Experimental results

Te2I | measured | unit cell a = 15.295 Å, b = 13.694 Å, c = 4.123 Å
Ge0.78Sn0.22 (Fd-3m, film, diamond, approximate composition, microcrystalline, some beta-Sn precipitates, pulsed laser annealed) | measured | unit cell a = 5.838 Å
KMgF3 (Pm-3m, cubic perovskite) | measured | unit cell a = 3.986 Å
VC0.87 (Fm-3m, B1 (NaCl), 298 K) | measured | unit cell a = 4.172 Å
SnSb (Fm-3m, NaCl type) | measured | unit cell a = 6.14 Å
Br2 (orthorhombic (A14)) | measured | unit cell a = 6.67 Å, b = 8.72 Å, c = 4.48 Å
SmBa2SbO6 (Fm-3m) | measured | unit cell a = 8.52 Å
NaLa9(SiO4)6O2 (P63/m, powder, apatite) | measured | unit cell a = 9.687 Å, c = 7.18 Å
CdAs2 (I4122, tetragonal) | measured | unit cell a = 7.95 Å, c = 4.68 Å
MoB (δ, tetragonal) | measured | unit cell c = 16.95 Å
LiZrS2 | measured | unit cell a = 3.604 Å
Ba(OH)2(H2O) (β (orthorhombic)) | measured | unit cell a = 3.895 Å, b = 6.366 Å, c = 6.952 Å
Sr10(SO4)3(GeO4)3F2 (P63/m, apatite) | measured | unit cell a = 9.905 Å, c = 7.392 Å
ZrBe2 (P6/mmm, AlB2 type) | measured | unit cell a = 3.82 Å, c = 3.24 Å
Na6MnCl8 (Fm-3m, powder, Mg6MnO8 type, 300 K) | measured | unit cell a = 11.227 Å
Na2GeO3 (orthorhombic) | measured | unit cell a = 10.88 Å, b = 6.22 Å, c = 4.92 Å
NaNd(MoO4)2 (I41/a, scheelite) | measured | unit cell a = 5.286 Å, c = 11.56 Å
UO2Cl2 (powder) | measured | unit cell a = 5.725 Å, b = 8.409 Å, c = 8.72 Å
Cu26Cr2Ge6S32 (cubic) | measured | unit cell a = 10.552 Å
Nd2Zr2O7 (Fd-3m, powder, pyrochlore) | measured | unit cell a = 10.623 Å
Pa (tetragonal, 298 K) | measured | unit cell a = 3.92 Å, c = 3.24 Å
Nb3Ge (Pm-3n, film, A15) | measured | unit cell a = 5.14 Å
VSe2 (P-3m1, CdI2 type) | measured | unit cell a = 3.355 Å, c = 6.134 Å
Ba(Ni0.33Ta0.67)O3 (hexagonal ordered Ba(Sr0.33Ta0.67)O3 type) | measured | unit cell a = 5.758 Å, c = 7.052 Å